## Er (hexagonal)
Lab-measured results
heat of fusion: 19.9 kJ/mol

## Eu
Lab-measured results
heat of fusion: 9.205 kJ/mol

## LiOH
Lab-measured results
heat of fusion: 20.92 kJ/mol

## NpCl4
Lab-measured results
heat of fusion: 46.1 kJ/mol

## Zr
Lab-measured results
heat of fusion: 21 kJ/mol

## NiS (α (hexagonal), incongruent melting)
Lab-measured results
heat of fusion: 30.125 kJ/mol

## NaCl (cubic)
Lab-measured results
heat of fusion: 28.66 kJ/mol

## V (bcc, mean of two calorimetric measurements)
Lab-measured results
heat of fusion: 23.02 kJ/mol

## CrF2
Lab-measured results
heat of fusion: 19 kJ/mol

## SrI2
Lab-measured results
heat of fusion: 19.67 kJ/mol

## K2SO4
Lab-measured results
heat of fusion: 36.8 kJ/mol

## BaI2
Lab-measured results
heat of fusion: 27 kJ/mol

## ScF3
Lab-measured results
heat of fusion: 62.6 kJ/mol

## Ag2SeO3 (810 K)
Lab-measured results
heat of fusion: 38.7 kJ/mol

## NH4I
Lab-measured results
heat of fusion: 20.9 kJ/mol

## CO (solid)
Lab-measured results
heat of fusion: 0.8368 kJ/mol

## BeF2 (hexagonal)
Lab-measured results
heat of fusion: 4.8 kJ/mol

## Tl
Lab-measured results
heat of fusion: 4.312 kJ/mol

## NiCl2
Lab-measured results
heat of fusion: 77.9 kJ/mol

## Li2Si2O5
Lab-measured results
heat of fusion: 61.09 kJ/mol

## SnCl2
Lab-measured results
heat of fusion: 14.5 kJ/mol

## Sb (at the melting point)
Lab-measured results
heat of fusion: 19.87 kJ/mol

## LiF
Lab-measured results
heat of fusion: 27.02 kJ/mol

## LaI3
Lab-measured results
heat of fusion: 56.1 kJ/mol